Measured properties

In the laboratory, Nb3Pt shows a superconducting temperature of 10.9 K.
According to lab measurements, Pd2Sn (orthorhombic) has a superconducting temperature of 0.41 K.
According to lab measurements, YBa2Cu3O7 (extrapolated onset) has a superconducting temperature of 88.8 K.
According to lab measurements, HoMo6S8 has a superconducting temperature of 1.82 K.
In the laboratory, U6Co shows a superconducting temperature of 2.3 K.
In the laboratory, PbMo6S8 shows a superconducting temperature of 15.6 K.
According to lab measurements, YBa2Cu2.55O6.4 (ceramic, Cu-deficient) has a superconducting temperature of 86 K.
According to lab measurements, TiO (NaCl type) has a superconducting temperature of 2.3 K.
According to lab measurements, UPt3B0.11 (hexagonal, nominal boron content, annealed, zero field) has a superconducting temperature of 0.559 K.
In the laboratory, V3Si0.6Ge0.4 shows a superconducting temperature of 8.7 K.
In the laboratory, Ti75Ta25 (polycrystal, nominal composition, cast and homogenized) shows a superconducting temperature of 6 K.
According to lab measurements, (Mo0.6Ru0.4)80B20 (amorphous, melt-quenched metallic glass) has a superconducting temperature of 5.78 K.
In the laboratory, YBa2Cu3O7 (oxygen deficiency close to zero) shows a superconducting temperature of 90 K.
According to lab measurements, SrTiO3 (1e+20 carriers per cm³, donor-doped n-type, approximate value) has a superconducting temperature of 0.3 K.
According to lab measurements, Y0.7Pr0.3Ba2Cu3O7 (ceramic, zero resistance, oxygen content 7-delta with delta at most 0.1, 16O) has a superconducting temperature of 60.4 K.
According to lab measurements, V3In (Pm-3n, A15, highest reported, composition may deviate from 3:1) has a superconducting temperature of 13.9 K.